The forbidden gap of ZnTe is around 2.26 eV.

How wide is the forbidden gap in SrZnSnSe4? It's approximately 2.14 eV.